Measured properties

In the laboratory, In0.49Ga0.51P (direct, disordered alloy, 298 K) shows a band gap of 1.91 eV.

According to lab measurements, Hg0.7Cd0.3Te has a band gap of 0.24 eV.

In the laboratory, BaS (indirect, X-Γ, 2 K) shows a band gap of 3.81 eV.

According to lab measurements, Mg2Sn has a band gap of 0.36 eV.

According to lab measurements, CuInS1.5Se0.5 (film, spray pyrolysis) has a band gap of 1.3 eV.

According to lab measurements, CdTe (Γ6-Γ8 separation, 77 K) has a band gap of 1.55 eV.

In the laboratory, AlSb (indirect, X minimum, 300 K) shows a band gap of 1.58 eV.

In the laboratory, Zn0.77Mg0.23O (film) shows a band gap of 3.6 eV.

According to lab measurements, CdS (film, predominantly hexagonal, chemical bath deposited, as grown, Cd-rich with hydroxide, fine-grained, electrolyte electroabsorption) has a band gap of 2.41 eV.

According to lab measurements, Rh2O3 (Rh2O3(I)) has a band gap of 1.4 eV.

According to lab measurements, InN (P63mc, wurtzite, direct, 300 K) has a band gap of 0.64 eV.

In the laboratory, BC2N shows a band gap of 2.0 eV.